Laboratory data

formula & method & volume thermal expansion coefficient [10⁻⁶/K] \\
\hline
SrB2Si2O8 (Pnma, polycrystal, pekovite, synthetic) & experiment & 20 \\